- LaNi4.5Fe0.5 (after hydrogenation-dehydrogenation cycling): unit cell (measured) a = 5.034 Å, c = 4.004 Å
- SrFeO2F (Pm-3m, cubic perovskite): unit cell (measured) a = 3.953 Å
- I (orthorhombic, A14, 293 K): unit cell (measured) a = 4.787 Å, b = 7.266 Å, c = 9.793 Å
- TiCd (P4/nmm, B11): unit cell (measured) a = 2.904 Å, c = 8.954 Å
- W5Si3 (tetragonal): unit cell (measured) c = 4.972 Å
- Mo2Zr (Fd-3m, C15): unit cell (measured) a = 7.596 Å
- Na3KAl4Si4O16 (nepheline): unit cell (measured) a = 10 Å, c = 8.4 Å
- ThCu2 (P6/mmm, C32): unit cell (measured) a = 4.383 Å, c = 3.496 Å
- (PbS)1.14NbS2 (NbS2 (H) subcell of misfit layer compound): unit cell (measured) a = 3.313 Å, b = 5.801 Å, c = 23.807 Å
- NbS2Br2 (monoclinic): unit cell (measured) a = 6.54 Å, b = 11.32 Å, c = 6.91 Å
- CsSH (Pm-3m, CsCl type (B2)): unit cell (measured) a = 4.3 Å
- YH2 (Fm-3m, powder, minor phase in hydrogen-cycled Mg-Ni-Cu-Y alloy): unit cell (measured) a = 5.203 Å
- Cu (Fm-3m, fcc, 298 K): unit cell (measured) a = 3.61 Å
- Mn2SnO4 (Fd-3m, spinel): unit cell (measured) a = 8.879 Å
- TiMn2 (P63/mmc, C14): unit cell (measured) a = 4.825 Å, c = 7.917 Å
- Mn3.25Ge (P63/mmc, Ni3Sn type): unit cell (measured) a = 5.347 Å